Measured properties

When XeF4 (solid, 298 K) is measured, the heat capacity is 118 J/(mol K).